Measured properties

[measured] K3Mn(CN)6 (low-spin Mn(III), for Mn): effective paramagnetic moment = 3.18 μB
[measured] Sm2O3 (monoclinic, for Sm): effective paramagnetic moment = 1.45 μB
[measured] Er2(SO4)3(H2O)8 (powder, Curie-Weiss fit 83.8-289.2 K, for Er): effective paramagnetic moment = 9.46 μB
[measured] DyBa2Cu3O7 (for Dy): effective paramagnetic moment = 10.2 μB
[measured] TbNi2B2C (directional average, for Tb, 150 to 300 K): effective paramagnetic moment = 9.91 μB
[measured] TmRh4B4 (Curie-Weiss fit above Tc, for Tm): effective paramagnetic moment = 7.51 μB
[measured] Fe0.01Cu0.99 (spin-glass alloy, clusters may enhance moment, for Fe): effective paramagnetic moment = 7.5 μB
[measured] Ru(NH3)6(NO3)3(H2O)3 (for Ru, 292 K): effective paramagnetic moment = 2.17 μB
[measured] YbRu2Zn20 (Fd-3m, CeCr2Al20 type, approximate, high-temperature, for Yb): effective paramagnetic moment = 4.5 μB
[measured] FeF2 (for Fe): effective paramagnetic moment = 5.56 μB
[measured] U0.8Y0.2Ga2 (P6/mmm, AlB2 type, for U): effective paramagnetic moment = 2.8 μB
[measured] NpB2C (R-3m, polycrystal, ThB2C type, modified Curie-Weiss fit, approximate, for Np): effective paramagnetic moment = 1.65 μB
[measured] Ce3PdIn11 (P4/mmm, B = 1 T, for Ce): effective paramagnetic moment = 2.43 μB
[measured] TbFeSi (P4/nmm, PbFCl type, for Tb): effective paramagnetic moment = 9.62 μB
[measured] CuSO4(H2O)5 (Curie-Weiss fit down to 14 K, for Cu): effective paramagnetic moment = 1.92 μB
[measured] Ho (P63/mmc, hcp, for Ho, 298 K): effective paramagnetic moment = 11.2 μB
[measured] ZrCl2 (from susceptibility at 300 K, strong antiferromagnetic interactions, for Zr, 300 K): effective paramagnetic moment = 0.6 μB
[measured] UPd2Al3 (approximate, from high-temperature Curie-Weiss behaviour, for U): effective paramagnetic moment = 3.2 μB
[measured] Gd2O3 (body-centered cubic, for Gd): effective paramagnetic moment = 7.9 μB
[measured] UIr2Ge2 (LT, primitive orthorhombic, for U): effective paramagnetic moment = 3.6 μB
[measured] K4Fe(CN)6 (singlet ground state, no unpaired spins, for Fe, 300 K): effective paramagnetic moment = 0.35 μB
[measured] PuPt (Cmcm, CrB type, approximate, for Pu): effective paramagnetic moment = 0.84 μB
[measured] Nb2O5 (for Nb, 1.5 to 150 K): effective paramagnetic moment = 0.237 μB
[measured] Er (polycrystal, for Er): effective paramagnetic moment = 9.85 μB
[measured] ErAgSe2 (polycrystal, ErAgSe2 type, Curie-Weiss fit 40-300 K, for Er): effective paramagnetic moment = 9.54 μB
[measured] GdRh5 (high-temperature phase, unannealed, for Gd): effective paramagnetic moment = 7.95 μB
[measured] TmSb (Fm-3m, NaCl type, for Tm): effective paramagnetic moment = 7.6 μB
[measured] NdZn2 (Imma, KHg2 type, for Nd): effective paramagnetic moment = 3.4 μB
[measured] Cu3(CN)4(NH3)3 (per Cu(II) atom, one of three Cu, for Cu): effective paramagnetic moment = 1.78 μB
[measured] ErBa2Cu3O7 (oxygen content 7-y, y not stated; fitted above Tc, for Er): effective paramagnetic moment = 9.2 μB
[measured] TiOCl (FeOCl type, effective moment at the stated temperature, for Ti, 295 K): effective paramagnetic moment = 1.01 μB
[measured] ErSb (Fm-3m, for Er): effective paramagnetic moment = 9.6 μB